Measured properties

[lab-measured] KAlSi3O8 (at 589 nm, amazonite, mean of highest and lowest indices): refractive index = 1.53
[lab-measured] MgO (at about 1-5 um): refractive index = 1.71
[lab-measured] S (at 589 nm, orthorhombic, mineral, anisotropic): refractive index = 2.04
[lab-measured] ThO2 (Fm-3m, at 589 nm, thorianite, fluorite type, natural mineral, index varies): refractive index = 2.2